composition & method & melting point [°C] \\
\hline
Ir (fcc) & experiment & 2454 \\
TiO2 (midpoint of a reported range) & experiment & 1840 \\